Laboratory data

[lab-measured] NiF2 (P42/mnm, rutile, 843 K): volume thermal expansion coefficient = 45.4 10⁻⁶/K
[lab-measured] As2O3 (arsenolite (cubic), 298 to 323 K): volume thermal expansion coefficient = 120 10⁻⁶/K
[lab-measured] CsI: volume thermal expansion coefficient = 146 10⁻⁶/K
[lab-measured] RbCl (89 to 194 K): volume thermal expansion coefficient = 92 10⁻⁶/K
[lab-measured] SrF2 (Fm-3m, fluorite, 298 K): volume thermal expansion coefficient = 54.6 10⁻⁶/K
[lab-measured] MgSiO3 (enstatite, 1000 K): volume thermal expansion coefficient = 35.4 10⁻⁶/K
[lab-measured] Al2O3 (R-3c, α-Al2O3, 298 K): volume thermal expansion coefficient = 15.7 10⁻⁶/K
[lab-measured] Yb (297 K): volume thermal expansion coefficient = 79 10⁻⁶/K
[lab-measured] NaCl (Fm-3m, NaCl type, 303 to 348 K): volume thermal expansion coefficient = 120 10⁻⁶/K
[lab-measured] NdBa2Cu3O6.75 (powder, 182 to 293 K): volume thermal expansion coefficient = 31 10⁻⁶/K
[lab-measured] Ge (powder): volume thermal expansion coefficient = 18 10⁻⁶/K
[lab-measured] C (Fd-3m, diamond, 300 K): volume thermal expansion coefficient = 3.2 10⁻⁶/K
[lab-measured] MgCl2 (293 to 423 K): volume thermal expansion coefficient = 74 10⁻⁶/K
[lab-measured] KI (303 to 348 K): volume thermal expansion coefficient = 135 10⁻⁶/K
[lab-measured] Al0.2Ga0.8PO4 (F-43m, powder, high-cristobalite, above the low-high cristobalite transition): volume thermal expansion coefficient = 19.3 10⁻⁶/K
[lab-measured] MgO (crystalline, 298 K): volume thermal expansion coefficient = 31 10⁻⁶/K
[lab-measured] Pb0.6Bi0.4Ti0.75Zn0.15Fe0.1O3 (tetragonal perovskite, 298 to 773 K): volume thermal expansion coefficient = -3.1 10⁻⁶/K
[lab-measured] MnO (400 K): volume thermal expansion coefficient = 36.8 10⁻⁶/K
[lab-measured] U (β, 935 to 1045 K): volume thermal expansion coefficient = 51.2 10⁻⁶/K
[lab-measured] NiAs2 (Pnnm, β, rammelsbergite, marcasite type, 300 K): volume thermal expansion coefficient = 30 10⁻⁶/K
[lab-measured] Y3Al5O12 (garnet): volume thermal expansion coefficient = 20.1 10⁻⁶/K
[lab-measured] Ag (700 K): volume thermal expansion coefficient = 64 10⁻⁶/K
[lab-measured] P2O5 (mean over range, 78 to 195 K): volume thermal expansion coefficient = 170 10⁻⁶/K
[lab-measured] Mg2SiO4 (Fd-3m, spinel, 1000 K): volume thermal expansion coefficient = 28 10⁻⁶/K